Experimental results

Experiment gives GaAs (approximate, minority holes in n-type base) a hole mobility of 260 cm²/(V s). Experiment gives InP (F-43m, film, 9e+17 carriers per cm³, sphalerite, Zn-doped epitaxial on InP:Fe, carriers is acceptor concentration) a hole mobility of 97 cm²/(V s). Experiments find that InAs (film, Mg-doped p-type, MBE-grown, approximate, 77 K) has a hole mobility of 220 cm²/(V s). Experiments find that CdGeAs2 (4e+14 carriers per cm³, p-type) has a hole mobility of 45 cm²/(V s). Experiment gives Cu2O (approximate value) a hole mobility of 100 cm²/(V s). Experiment gives InP (zincblende, 300 K) a hole mobility of 100 cm²/(V s). Experiments find that GaN (P63mc, film, 3e+17 carriers per cm³, wurtzite, p-type, Mg-doped, annealed at 700 C in N2, 298 K) has a hole mobility of 10 cm²/(V s). Experiments find that InSb (F-43m, zincblende, highest reported value, Hall, 300 K) has a hole mobility of 750 cm²/(V s). Experiment gives InSb (F-43m, zincblende, 300 K) a hole mobility of 1000 cm²/(V s). Experiment gives C (diamond, p-type, cyclotron resonance mobility in pulsed ultrahigh field, 373 K) a hole mobility of 700 cm²/(V s). Experiment gives PtSb2 a hole mobility of 1400 cm²/(V s). Experiments find that CdS (highest experimental value, Hall, 300 K) has a hole mobility of 15 cm²/(V s). Experiments find that PtSb2 (6.1e+16 carriers per cm³, p-type, low impurity content, Hall, 77 K) has a hole mobility of 5840 cm²/(V s). Experiments find that Ga6Sb5Te (2e+17 carriers per cm³, 300 K) has a hole mobility of 9.5 cm²/(V s). Experiments find that InAs (F-43m, zincblende, light holes, 300 K) has a hole mobility of 8000 cm²/(V s). Experiments find that C (Fd-3m, film, 2.1e+14 carriers per cm³, diamond, boron-doped, homoepitaxial CVD film, Hall) has a hole mobility of 519 cm²/(V s). Experiments find that Ge (298 K) has a hole mobility of 1600 cm²/(V s). Experiments find that CdGeP2 (undoped, 300 K) has a hole mobility of 40 cm²/(V s). Experiments find that Ag2Se (β, 292 K) has a hole mobility of 505 cm²/(V s). Experiments find that GaAs (low doping, low field, 298 K) has a hole mobility of 400 cm²/(V s). Experiments find that Ge (p-type, Ga-doped, 297 K Hall coefficient 950 cm3/C, Hall, 77 K) has a hole mobility of 11200 cm²/(V s). Experiment gives Ne (solid, solid at triple point, drift) a hole mobility of 0.01 cm²/(V s). Experiments find that Si (relatively pure, lattice scattering limited, 300 K) has a hole mobility of 400 cm²/(V s). Experiment gives FeCr2S4 (Fd-3m, 2e+19 carriers per cm³, spinel, p-type, 200 K) a hole mobility of 0.3 cm²/(V s). Experiment gives GaN (film, 2e+16 carriers per cm³, p-type, Mg-doped, electron-beam irradiated, approximate, Hall, 298 K) a hole mobility of 8 cm²/(V s). Experiments find that In0.52Al0.48As (majority carrier, 298 K) has a hole mobility of 180 cm²/(V s). Experiment gives ZnCr2Se4 (Fd-3m, 1.2e+19 carriers per cm³, spinel, doped with 0.24 at% Cu, not annealed, Hall, 298 K) a hole mobility of 2 cm²/(V s). Experiments find that SrCu2O2 (tetragonal, p-type) has a hole mobility of 0.5 cm²/(V s). Experiment gives PbS (approximate value, 298 K) a hole mobility of 1000 cm²/(V s). Experiment gives GaSb (F-43m, zincblende, intrinsic, 300 K) a hole mobility of 1000 cm²/(V s). Experiment gives PbTe (Fm-3m, rock-salt, 300 K) a hole mobility of 780 cm²/(V s). Experiments find that CuGaSe2 (I-42d, chalcopyrite) has a hole mobility of 15 cm²/(V s).